Reported measurements

formula	linear thermal expansion coefficient (measured) [10⁻⁶/K]
LiGaSi2O6 (polycrystal, crystallized from glass, 8 h at 950 C)	4